- NiTa3S6: magnetic order (experimental) antiferromagnetic
- Ce3TiBi5: magnetic order (experimental) antiferromagnetic
- NdCu3Fe4O12 (perovskite): magnetic order (experimental) antiferromagnetic
- Mn0.55Al0.45 (P4/mmm, CuAu (L1_0) type, excess Mn on Al sites antiparallel): magnetic order (experimental) ferrimagnetic
- LaTiO3 (perovskite, GdFeO3-type distortion, canted): magnetic order (experimental) antiferromagnetic
- Fe2O3 (γ (maghemite), inverse spinel, bulk): magnetic order (experimental) ferrimagnetic
- MnBi8Te13: magnetic order (experimental) ferromagnetic
- Gd2PtSi3 (AlB2-derived hexagonal): magnetic order (experimental) ferromagnetic